The bandgap of Al₂Sc is 0 eV, as it is metallic. Another example is ScBr₃, with a bandgap of around 3.5 eV.